compound, source, reflectance [%]
"Cu5FeS4 (Pbca, at 400 nm, bornite)", measured, 19.8
"Cu4Fe5S8 (at 640 nm, haycockite, R2, polished section)", measured, 39.4
"CaSO4 (at 22000 nm, anhydrite, along b)", measured, 3.21
"NiAsS (at 1000 nm, gersdorffite, natural mineral, mean of measurements, in air)", measured, 48.4
"Ru (at 302 nm, electropolished)", measured, 75
"C (P63/mmc, at 550 nm, graphite, along c)", measured, 6.8
"PbTe (Fm-3m, at 700 nm, altaite)", measured, 60.2
"Cu9S5 (at 1000 nm, digenite, mean over natural samples, polished section, unpolarised)", measured, 15
"PtAs2 (Pa-3, at 400 nm, sperrylite)", measured, 59.4
Ag (at 546 nm), measured, 94.2
"Bi2S3 (Pnma, at 580 nm, bismuthinite, R2, higher of two polarisations)", measured, 49
Ir (at 1000 nm), measured, 78
"Ag2Se (P212121, at 580 nm, naumannite, R2, maximum for anisotropic section)", measured, 36.2
"Al (at 10600 nm, listed for 9-11 um band)", measured, 96.9
"Ag3Mn2Pb4Sb7As4S24 (P21/c, at 586.6 nm, oyonite, Rmin, polarized, in air)", measured, 31.6
"Ni18Bi3AsS16 (at 470 nm, arsenohauchecornite, tetragonal, R2, higher of two polarised values)", measured, 43